Experimental results

By experiment, one obtains for Al (at 563.6 nm) a refractive index of 1.073. Measurements on CaAl2Si7O18(H2O)6 (Cm, at 589 nm, heulandite, least principal value) yield a refractive index of 1.49. Measurements on CaCl2 (at 589 nm, greatest principal value) yield a refractive index of 1.613. Measurements on SiO2 (amorphous, film, antireflection coating) yield a refractive index of 1.44. By experiment, one obtains for Mn14CuFe(AsO4)(AsO3)5(SiO4)2(OH)6 (R3, at 589 nm, dixenite, weakly birefringent) a refractive index of 1.96. Measurements on CsI (at emission maximum, 420 or 310 nm) yield a refractive index of 1.95. Measurements on SiO2 (amorphous, at 199 nm, fused quartz, relative to air, 288 K) yield a refractive index of 1.552. Measurements on Ca0.65Na0.35Al1.65Si2.35O8 (at 589 nm, labradorite, triclinic, least principal value) yield a refractive index of 1.561. By experiment, one obtains for ZnS (at 4000 nm, Irtran-2 optical material, 298 K) a refractive index of 2.25. By experiment, one obtains for AlAsO4(H2O)2 (at 589 nm, mansfieldite, least principal value) a refractive index of 1.622. Measurements on LaF3 (approximate) yield a refractive index of 1.6. Measurements on Na3AlF6 (film, cryolite, visible region) yield a refractive index of 1.35.